Values from experiment

Nd2Fe13SiBH2.8 (P42/mnm, 16k1 site, for Fe, 2 K) by measurement -> ordered moment 2.4 μB
Pr2Fe14B (P42/mnm, 4g site, for Pr, 77 K) by measurement -> ordered moment 2.8 μB
Nd2Fe14BH4 (P42/mnm, 4f site, for Nd, 300 K) by measurement -> ordered moment 1.8 μB
Er (P63/mmc, hcp, basal-plane component of conical structure, for Er, in the basal plane, 4.2 K) by measurement -> ordered moment 4.7 μB
Mn3Pd5 (Cmmm, powder, orthorhombic, other of two inequivalent Mn sites, for Mn) by measurement -> ordered moment 3.4 μB
BaFeF4 (for Fe) by measurement -> ordered moment 4.2 μB
Mn2TiO4 (α, Mn I site, for Mn) by measurement -> ordered moment 4.9 μB
NpSn3 (for Np) by measurement -> ordered moment 0.28 μB
Mn4N0.75C0.25 (face-centre site, magnitude, for Mn, 298 K) by measurement -> ordered moment 0.98 μB
NdCo4B (P6/mmm, 6i site, for Co, 2 K) by measurement -> ordered moment 0.6 μB
Er2Fe14BH2.58 (P42/mnm, 4c site, for Fe, 25 K) by measurement -> ordered moment 2.05 μB
UNi2Al3 (approximate, incommensurate spin density wave, for U) by measurement -> ordered moment 0.2 μB
UN (Fm-3m, rock-salt, for U) by measurement -> ordered moment 0.75 μB
YBa2Cu3O6 (low temperature, for Cu) by measurement -> ordered moment 0.64 μB
Pr2CuO4 (T', low temperature, induced by Cu sublattice ordering, for Pr) by measurement -> ordered moment 0.08 μB
Lu2Fe14B (8j2 site, for Fe, 77 K) by measurement -> ordered moment 2.9 μB
Sm2Fe17N3 (R-3m, Th2Zn17 type, rhombohedral, 6c site, for Fe) by measurement -> ordered moment 2.8 μB
CrN (orthorhombic, for Cr) by measurement -> ordered moment 2.4 μB
NaCrSe2 (powder, for Cr) by measurement -> ordered moment 2.36 μB
YFe11TiN0.5 (I4/mmm, ThMn12 type, 8f site, for Fe) by measurement -> ordered moment 2.18 μB
Ho (approximate, conical spin arrangement about c axis, for Ho) by measurement -> ordered moment 9.7 μB
Mn (I-43m, α, site IV, low temperature, for Mn) by measurement -> ordered moment 0.25 μB
TbCo4B (1b site, for Tb, 2 K) by measurement -> ordered moment 7.7 μB
PrNi2B2C (for Pr, along [110]) by measurement -> ordered moment 0.81 μB